Experimental results

Experiment gives CuBr a melting point of 770 K.
Experiment gives SrSe a melting point of 1873 K.
Experiment gives Cs2WO4 a melting point of 1217 K.
Experiment gives NH4Al(SO4)2(H2O)12 (congruent) a melting point of 367 K.
Experiment gives N2O3 (solid) a melting point of 172.6 K.
Experiments find that PbClF (tetragonal) has a melting point of 879 K.
Experiment gives Xe (solid, at 760 Torr) a melting point of 161.3 K.
Experiment gives PbWO4 (I41/a, scheelite) a melting point of 1401 K.
Experiments find that ZrS2 (hexagonal, column does not distinguish melting from decomposition) has a melting point of 1822 K.
Experiment gives KBr a melting point of 1006 K.
Experiments find that Pd (triple point) has a melting point of 1825 K.
Experiment gives HfBr4 (triple point, sublimes at 1 atm) a melting point of 697 K.
Experiment gives CaC2 (cubic) a melting point of 2430 K.
Experiments find that Cu (99.9% purity) has a melting point of 1355 K.
Experiment gives KAlSi3O8 (triclinic) a melting point of 1420 K.
Experiment gives ZrC (Fm-3m, rock salt (B1), maximum over the carbon-deficient composition range) a melting point of 3690 K.
Experiments find that KNO2 has a melting point of 714.15 K.
Experiment gives Zr0.913Y0.087O1.957 (approximate, 8 wt% yttria-stabilized zirconia) a melting point of 2873 K.
Experiment gives K (bcc) a melting point of 335.3 K.
Experiments find that MgO has a melting point of 3033 K.
Experiment gives CeB6 a melting point of 2823 K.
Experiments find that TlCl3 has a melting point of 428.15 K.
Experiments find that Kr (Fm-3m, fcc) has a melting point of 116.6 K.
Experiments find that HoCrO3 (Pnma, orthorhombic, approximate) has a melting point of 2595 K.
Experiment gives Zr3Si2 (P4/mbm, D5a) a melting point of 2488 K.
Experiment gives LiInTe2 (I-42d, tetragonal) a melting point of 935 K.
Experiment gives TeF6 (triple point) a melting point of 235.5 K.
Experiments find that Ni (β) has a melting point of 1725 K.
Experiments find that Ag (Fm-3m, fcc) has a melting point of 1234 K.
Experiment gives Bi2O3 a melting point of 1090 K.
Experiments find that H2O (ice Ih, at 1 atm) has a melting point of 273.15 K.
Experiment gives Al2O3 (corundum) a melting point of 2313 K.